Experimental results

As measured, SiO2 (powder, isosteric, zero-coverage limit, catalyst powder surface, for CCl4, 353.7 to 380.1 K) is found to have a heat of adsorption of 30 kJ/mol.

As measured, Ni (chemisorption enthalpy, for C2H4) is found to have a heat of adsorption of 243 kJ/mol.

As measured, Nb (film, initial heat, polycrystalline evaporated film, for CO) is found to have a heat of adsorption of 552 kJ/mol.

B2O3 (initial differential heat, bulk oxide catalyst sample, for NH3) was studied experimentally, and its heat of adsorption equals 80 kJ/mol.

As measured, Ag ((111) face, molecular physisorption, for N2) is found to have a heat of adsorption of 10 kJ/mol.

C (graphite, monolayer binding energy on HOPG, for CH4) was studied experimentally, and its heat of adsorption equals 12 kJ/mol.

As measured, Cu ((311) face, fcc, initial or plateau value at low coverage, for H2) is found to have a heat of adsorption of 39 kJ/mol.

As measured, W ((110) face, dissociative adsorption, for N2) is found to have a heat of adsorption of 330 kJ/mol.

As measured, Ir ((111) face, low coverage, for CO) is found to have a heat of adsorption of 142 kJ/mol.

As measured, Ni (for N2) is found to have a heat of adsorption of 42 kJ/mol.

Pt (initial heat, low coverage, for C3H6, 300 K) was studied experimentally, and its heat of adsorption equals 177 kJ/mol.

As measured, FeO (monolayer, (111) face, approximate desorption energy, physisorbed water monomers, oxygen-terminated monolayer film, for H2O) is found to have a heat of adsorption of 50 kJ/mol.